Laboratory data

formula & method & refractive index \\
\hline
CdTe (F-43m, at 10600 nm, zincblende) & experiment & 2.6 \\
SiO2 (amorphous, at 7000 nm, fused quartz) & experiment & 1.098 \\
CsAl(SO4)2(H2O)12 (Pa-3, at 589 nm, cubic) & experiment & 1.4568 \\
BaZrSi3O9(H2O)3 (R32, at 589 nm, komkovite, along c) & experiment & 1.644 \\
BaAl2O4(H2O)1 (at 589 nm, isometric) & experiment & 1.644 \\
Hg2ClO (C2/c, at 671 nm, terlinguaite, greatest principal value) & experiment & 2.66 \\
Ge (at 2200 nm) & experiment & 4.09 \\
Na2ZrSi6O15(H2O)3 (at 589 nm, elpidite, middle principal value) & experiment & 1.569 \\